Reported measurements

## Al2SiO5 (at 589 nm, kyanite)
Measured results
refractive index: 1.72

## K2Li2Fe(CN)6(H2O)3 (at 535 nm, middle principal value)
Measured results
refractive index: 1.6066

## Cu (at 620 nm)
Measured results
refractive index: 0.104

## MgB4O7(H2O)9 (at 589 nm, along c)
Measured results
refractive index: 1.442

## Si (infrared, beyond absorption edge at 1.1 um)
Measured results
refractive index: 3.5

## Mg2OHPO4(H2O)3 (at 589 nm, greatest principal value)
Measured results
refractive index: 1.549

## Ca2SiO4(H2O) (at 589 nm, middle principal value)
Measured results
refractive index: 1.62

## (Co(NH3)4(NO2)2)3Co(NO2)6 (trans isomer cation, greatest principal value)
Measured results
refractive index: 1.765

## NaNO2 (at 1529.5 nm, greatest principal value)
Measured results
refractive index: 1.616

## CoSO4(H2O)
Measured results
refractive index: 1.639

## YFeO3 (at 1.001e+06 nm, orthoferrite, at 299 GHz, along c, 300 K)
Measured results
refractive index: 5.04

## SiO2 (amorphous, at 1014 nm, fused silica)
Measured results
refractive index: 1.45

## SiC (F-43m, 3C)
Measured results
refractive index: 2.66

## CaPd(CN)4(H2O)5 (at 541 nm, orthorhombic, greatest principal value)
Measured results
refractive index: 1.645

## NaCa2Al5Si5O20(H2O)6 (at 589 nm, thomsonite, natural, Yanai, slightly Ca-rich, greatest principal value)
Measured results
refractive index: 1.525

## CaMgSi2O6 (at 589 nm, diopside, middle principal value)
Measured results
refractive index: 1.674

## Al2O3 (sapphire)
Measured results
refractive index: 1.765

## Al2SiO4F2 (at 589 nm, topaz, single value for birefringent crystal)
Measured results
refractive index: 1.61

## LiF (at 125 nm)
Measured results
refractive index: 1.6

## Ca5Si6O16(OH)2(H2O)4 (C2221, at 589 nm, tobermorite, biaxial negative sample, least principal value)
Measured results
refractive index: 1.554

## SiO2 (at 434.047 nm, quartz, absolute index (relative to vacuum), in the basal plane, 228 K)
Measured results
refractive index: 1.5539

## Ca(UO2)2(PO4)2(H2O)12 (at 589 nm, middle principal value)
Measured results
refractive index: 1.575

## KReO4 (at 589 nm)
Measured results
refractive index: 1.643

## Fe2(MoO4)3(H2O)8 (at 589 nm, ferrimolybdite, middle principal value)
Measured results
refractive index: 1.79